Reported measurements

By experiment, one obtains for Cu a vacancy formation energy of 1.1 eV.
Measurements on Nb (Im-3m, bcc) yield a vacancy formation energy of 2.8 eV.
Measurements on Zn (hcp) yield a vacancy formation energy of 0.52 eV.
By experiment, one obtains for Ta (bcc) a vacancy formation energy of 3.1 eV.
Measurements on Cu (monovacancy formation enthalpy) yield a vacancy formation energy of 1.3 eV.
By experiment, one obtains for W a vacancy formation energy of 4 eV.
Measurements on Au yield a vacancy formation energy of 0.94 eV.
Measurements on Nb3Pt (Pm-3n, A15, approximate, difference of reordering activation energies, only two temperatures, 1023 to 1173 K) yield a vacancy formation energy of 0.9 eV.
Measurements on Ag (fcc) yield a vacancy formation energy of 1.2 eV.
Measurements on V (monovacancy formation enthalpy) yield a vacancy formation energy of 2.1 eV.
By experiment, one obtains for Ag (Fm-3m, fcc) a vacancy formation energy of 1.1 eV.
Measurements on Ni (monovacancy formation enthalpy) yield a vacancy formation energy of 1.8 eV.
Measurements on Al (monovacancy, trapping model analysis) yield a vacancy formation energy of 0.67 eV.
Measurements on Cr (Im-3m, bcc) yield a vacancy formation energy of 2.1 eV.
Measurements on Au (monovacancy, trapping model analysis) yield a vacancy formation energy of 0.97 eV.